Reported measurements

compound, source, unit cell
Sm2CuO4 (tetragonal), experimental, "a = 3.91 Å, c = 11.93 Å"
"PdP2 (PdP2 type, mC12, I-centred setting)", experimental, a = 6.207 Å
TiCo (bcc), experimental, a = 2.991 Å
"FeAsS (arsenopyrite type, 298 K)", experimental, a = 5.749 Å